Reported measurements

formula	superconducting temperature (experimental) [K]
Cr0.72Os0.28 (Pm-3n, A15)	3.95
CeCu2Si2 (I4/mmm, ThCr2Si2 type, S-phase, slight Cu excess)	0.68
(Nd0.7125Ce0.0875Sr0.2)2CuO4 (ceramic, T*, oxygen content 4-y)	17.7
BaGe3 (P63/mmc)	4
Cr3Os (Pm-3n, A15)	4.68
Co0.1Zr0.9 (P63/mmc, A3)	3.9
Al10V	1.6
Ta10Mo5W30Re35Ru20C16 (β-Mn type)	5.36
Ba2Ca3Cu4O10 (0234, highest reported, optimized doping, nominal formula)	105
Ag4Ge	0.85
BaTh2Fe4As4(N0.7O0.3)2 (I4/mmm, 12442 type, maximum Tc)	30
FeTe0.53Se0.47	13.9
Ti0.75Mo0.25 (Im-3m, bcc)	3.9
CeCu2Si2	0.7
CuTh2 (I4/mcm, C16)	3.49
Ti (film)	1.3